[experimental] CeCoGe3 (I4mm, tetragonal, q1 = (0,0,1/2) component, for Ce): ordered moment = 0.5 μB